Laboratory data

K5Nd(MoO4)4 by measurement -> monoclinic angle β 103.98 °
(NH4)2Co(BeF4)2(H2O)6 by measurement -> monoclinic angle β 106.8 °